Laboratory data

Q: What resistivity has been measured for Al (fcc, conductivity, 273 K)?
A: 2.63 μΩ cm.

Task: give the experimental result for Cu (commercial purity, 293 K).
Answer: resistivity 1.8 μΩ cm

Q: What resistivity has been measured for Ga (ideal, residual resistivity subtracted, 273 K)?
A: 13.65 μΩ cm.

Q: What resistivity has been measured for Al (high purity, 298 K)?
A: 2.74 μΩ cm.